Laboratory data

composition	Néel temperature (lab-measured) [K]
NiO (bulk, approximate)	523